CaMgSi2O6 (298 K) | experimental | formation enthalpy -3200 kJ/mol
CrN (Fm-3m, rock-salt, 298 K) | experimental | formation enthalpy -121 kJ/mol
VCl3 (R-3, 298 K) | experimental | formation enthalpy -573 kJ/mol
Y2O3 (α, 298 K) | experimental | formation enthalpy -1910 kJ/mol
HgO (trigonal, 298.15 K) | experimental | formation enthalpy -90 kJ/mol
NaBH4 (I) | experimental | formation enthalpy -192 kJ/mol
CdO (cubic, 298 K) | experimental | formation enthalpy -258 kJ/mol
UO2F2 (298 K) | experimental | formation enthalpy -1650 kJ/mol
PbWO4 (tetragonal, 298 K) | experimental | formation enthalpy -1120 kJ/mol
Ta2N (298 K) | experimental | formation enthalpy -273 kJ/mol
TaF5 (298 K) | experimental | formation enthalpy -1900 kJ/mol
VI3 (298 K) | experimental | formation enthalpy -280 kJ/mol